Values from experiment

Ga0.47In0.53As (film, 2.8e+15 carriers per cm³, n-type, VPE-grown, 300 K) | experimental | electron mobility 9900 cm²/(V s)
SrTiO3 (298 K) | experimental | electron mobility 6 cm²/(V s)
GaAs (film, single-crystal RF-sputtered film on GaAs, approximate, high resistivity, 300 K) | experimental | electron mobility 5000 cm²/(V s)
Al0.8Ga0.2As (film, MBE, Si-doped 1e18 cm-3, approximate, Hall, 298 K) | experimental | electron mobility 15 cm²/(V s)
HgSe (8.5e+17 carriers per cm³, Hall, 4.2 K) | experimental | electron mobility 49200 cm²/(V s)
In2O3 (film, 4.1e+19 carriers per cm³, evaporated In in oxygen, substrate 390 C, Hall) | experimental | electron mobility 56 cm²/(V s)
SiC (P63mc, 2e+17 carriers per cm³, 4H, n-type, carriers given as donor density, low field, in the basal plane, drift, 298 K) | experimental | electron mobility 450 cm²/(V s)
Cd0.97Mn0.03S (Hall, 300 K) | experimental | electron mobility 256 cm²/(V s)
PbSe (Fm-3m, NaCl type, limited by polar optical scattering) | experimental | electron mobility 1000 cm²/(V s)
Si (low doping, 298 K) | experimental | electron mobility 1360 cm²/(V s)
Mg2Sn (Hall, 100 K) | experimental | electron mobility 3500 cm²/(V s)
Te (298 K) | experimental | electron mobility 1100 cm²/(V s)
Hg0.925Mg0.075Te (7e+16 carriers per cm³, n-type, as grown, highly compensated, nominal composition, Hall, 77 K) | experimental | electron mobility 4300 cm²/(V s)
Ge (film, 4.2e+18 carriers per cm³, n-type, P-doped, epitaxial, optical Drude mobility) | experimental | electron mobility 733 cm²/(V s)
TlSe (298 K) | experimental | electron mobility 30 cm²/(V s)
InN (P63mc, film, 7.5e+18 carriers per cm³, wurtzite, optical mobility from plasma broadening, using calculated effective mass) | experimental | electron mobility 627 cm²/(V s)
SiC (F-43m, film, 3.6e+19 carriers per cm³, 3C, n-type, N-doped epilayer, Hall) | experimental | electron mobility 121 cm²/(V s)
CdS (573 K) | experimental | electron mobility 100 cm²/(V s)
CsSnI3 (Hall) | experimental | electron mobility 536 cm²/(V s)
GaSb (approximate, 300 K) | experimental | electron mobility 4000 cm²/(V s)
Zn0.5Mg0.5Ga2O4 (spinel, n-type, melt-grown, approximate, Hall) | experimental | electron mobility 10 cm²/(V s)
Ga2O3 (film, β, Si-doped n-type, LPCVD on 3.5° off-axis c-sapphire, Hall, 298 K) | experimental | electron mobility 64.45 cm²/(V s)
CoSb3 (2.2e+17 carriers per cm³, skutterudite, n-type, undoped, Hall, 298 K) | experimental | electron mobility 290 cm²/(V s)
ZnO (film, B-doped, LPCVD at 155 C, before damp-heat exposure, Hall) | experimental | electron mobility 33 cm²/(V s)